Ta3Al
Band gap: 0 eV

CsCdTbSe3
Band gap: 2.67 eV